| composition | linear thermal expansion coefficient [10⁻⁶/K], measured |
|---|---|
| Al2O3 (oxide scale, literature value used for cooling from 1100 C) | 8.5 |
| BeO (ceramic) | 8.6 |